Gd (P63/mmc, hcp, 0 K) by measurement -> saturation magnetisation 2.6 T
FePt (film, annealed single-layer film, approximate value) by measurement -> saturation magnetisation 1.4 T
Y2.35Eu0.65Ga1.15Fe3.85O12 (film, nominal composition, epitaxial garnet film) by measurement -> saturation magnetisation 0.018 T
YbFeO3 (orthoferrite (perovskite), weak net moment of canted antiferromagnet, 298 K) by measurement -> saturation magnetisation 0.014 T
BaFe12O19 (film, M-type hexaferrite, LPE film on sapphire) by measurement -> saturation magnetisation 0.46 T
Ba5Mg1Zn1Ti3Fe12O31 (18H hexaferrite) by measurement -> saturation magnetisation 0.12 T
Fe (bulk, 298 K) by measurement -> saturation magnetisation 2.1 T
Fe77.7Ga15.2Ge7.1 (slow cooled from 1000 C) by measurement -> saturation magnetisation 1.3 T
Ni0.5Fe0.5 (polycrystal, nominal 50% Ni, 25 um ribbon) by measurement -> saturation magnetisation 1.6 T
Ni80Fe20 (film, electrodeposited permalloy) by measurement -> saturation magnetisation 1 T
Y2.58Bi0.42Fe3.73Ga1.27O12 (Ia-3d, film, garnet, 4piMs of bubble material) by measurement -> saturation magnetisation 0.03 T
CrAs (F-43m, film, zincblende, epitaxial on GaAs(001), field in plane, 300 K) by measurement -> saturation magnetisation 0.7 T
Ni0.732Fe0.118Cu0.131Mo0.019 (γ, 72 wt% Ni, 14 wt% Cu, 3 wt% Mo alloy) by measurement -> saturation magnetisation 0.6 T
SrFe18O27 (W-type hexaferrite, 300 K) by measurement -> saturation magnetisation 0.51 T
Y3Ga0.9In0.48Fe3.62O12 (Ia-3d, garnet, 293 K) by measurement -> saturation magnetisation 0.057 T
Ni47Co3Mn35.5In14.5 (polycrystal, annealed ribbon, 300 K) by measurement -> saturation magnetisation 0.52 T
Gd2.34Tb0.66Fe5O12 (Ia-3d, garnet, compensation point just below room temperature, strongly temperature sensitive) by measurement -> saturation magnetisation 0.014 T
Co0.96B0.04 (film, electroless deposited, saturation flux density Bs) by measurement -> saturation magnetisation 1.4 T
Ni0.4Zn0.6Fe2O4 (absolute saturation (extrapolated to 0 K), approximate) by measurement -> saturation magnetisation 0.72 T
Ni0.35Zn0.5Cu0.15Fe2O4 (Fd-3m, ceramic, spinel, saturation induction at 10 kHz, sintered density 4.966 g/cm3, not fully dense, 298 K) by measurement -> saturation magnetisation 0.41 T
Fe2O3 (α, hematite, approximate, canted antiferromagnet, 298 K) by measurement -> saturation magnetisation 0.0031 T
Gd2.34Tb0.66Fe5O12 by measurement -> saturation magnetisation 0.017 T
Sm2Fe17N1.56 (powder, Th2Zn17 type, 298 K) by measurement -> saturation magnetisation 1.4 T
MnPt3 (Pm-3m, AuCu3 type, 80 K) by measurement -> saturation magnetisation 0.8 T